CdTe (at 10600 nm, zincblende, r41, unclamped) was studied experimentally, and its Pockels coefficient equals 6.8 pm/V.

LiKSO4 (at 546 nm, hexagonal 6, effective rc, unclamped) was studied experimentally, and its Pockels coefficient equals 1.6 pm/V.

As measured, ZnTe (F-43m, at 10600 nm, zincblende, r41) is found to have a Pockels coefficient of 4 pm/V.

SiO2 (point group 32, r11, clamped) was studied experimentally, and its Pockels coefficient equals 0.23 pm/V.